Values from experiment

- MgO (Fm-3m, NaCl type): unit cell (measured) a = 4.211 Å
- CoSb3 (Im-3, skutterudite): unit cell (measured) a = 9.04 Å
- B (P41212, tetragonal (T192)): unit cell (measured) a = 10.061 Å, c = 14.21 Å
- HfC0.972 (carbon-rich limit of homogeneity range): unit cell (measured) a = 4.643 Å
- CaCO3 (P63/mmc, vaterite, proposed larger hexagonal cell, P6_3/mmc): unit cell (measured) a = 7.169 Å
- TiNbO4 (P42/mnm, rutile type): unit cell (measured) a = 4.712 Å, c = 2.996 Å
- PbFe2Zn(SO4)2(OH)6 (beaverite-(Zn), trigonal): unit cell (measured) a = 7.303 Å, c = 17.052 Å
- Ag4SiO4 (triclinic cell): unit cell (measured) a = 6.74 Å, b = 9.24 Å, c = 5.82 Å